Values from experiment

Q: What Curie temperature has been measured for Gd2Fe17N2.4 (R-3m, Th2Zn17 type)?
A: 758 K.

Q: What Curie temperature has been measured for CrS1.19 (P63/mmc, NiAs type)?
A: 305 K.

Q: What Curie temperature has been measured for Tb3Al2 (metamagnetic below 10 K)?
A: 190 K.

Q: What Curie temperature has been measured for CePd0.4Rh0.6 (Cmcm, CrB type)?
A: 2.7 K.